Values from experiment

WB (I41/amd, α, tetragonal Bg α-MoB-type) by measurement -> density 16 g/cm³
Cr11Ge8 (Pnma, orthorhombic) by measurement -> density 7.48 g/cm³
CdSe (P63mc) by measurement -> density 5.653 g/cm³
Ca5Nb2TiO12 (Pnma, ceramic, orthorhombic perovskite, theoretical X-ray density) by measurement -> density 4.19 g/cm³